Experimental results

formula & method & pressure derivative of the bulk modulus \\
\hline
AgBr (Fm-3m, rock salt, adiabatic modulus, 298 K) & experiment & 6.82 \\
V & experiment & 4.3 \\